Reported measurements

formula & method & static permittivity \\
\hline
Ba6Nb4ZrO18 (ceramic, microwave frequency) & experiment & 32.4 \\
YErBaCuO5 (ceramic, microwave frequency) & experiment & 13.3 \\
BaMgF4 (clamped, eps11, along a) & experiment & 14 \\
Al2SiO4F2 (topaz, at 100 kHz, natural mineral, before irradiation, 298 K) & experiment & 6.42 \\
Ba3(Zr0.0645Zn0.816Ni0.1625Ta1.957)O9 (ceramic, microwave frequency, sintered 1510 C 24 h) & experiment & 29 \\
Ca(In0.5Ta0.5)O3 (ceramic, perovskite, microwave frequency) & experiment & 24 \\
AlPO4 (berlinite, constant stress, in the basal plane) & experiment & 4.73 \\
RbI (300 K) & experiment & 4.955 \\
Bi12TiO20 (unclamped) & experiment & 47 \\
BeO (ceramic, sintered, density 2.8 g/cm3, at 1 MHz) & experiment & 6.5 \\
ZnTe (F-43m, zincblende, 300 K) & experiment & 9.7 \\
BiTaO4 (ceramic, at microwave frequency) & experiment & 43.5 \\
BaTiO3 (ceramic, approximate, Pechini-method ceramic, 298 K) & experiment & 2000 \\
CdSe (P63mc, wurtzite, direction not indicated, 300 K) & experiment & 9.3 \\
ZrO2 (film, 25 nm thick film, 298 K) & experiment & 20 \\
NH4H2PO4 (unclamped (constant stress), along c) & experiment & 15 \\